Laboratory data

composition	birefringence (experimental)
CaMgSi2O6 (at 589 nm, diopside)	0.031
Cu2Cl(OH)3 (at 589 nm, atacamite)	0.05
Mg3Si4O10(OH)2 (at 589 nm, talc, maximum birefringence)	0.05
SnO2 (at 589 nm, cassiterite)	0.096
CuInS2 (ne < no)	0.0082
NaBePO4 (beryllonite)	0.01
CaCO3 (R-3c, at 200 nm, calcite)	0.33
SiO2 (C2221, at 589 nm, α-tridymite)	0.004
RbTiOAsO4 (at 1064 nm, nz - nx, 298 K)	0.078
Al2O3 (R-3c, corundum, synthetic gem)	0.008
AgGaGe2Se6 (Fdd2, at 1064.2 nm, n_a - n_c, biaxial)	0.11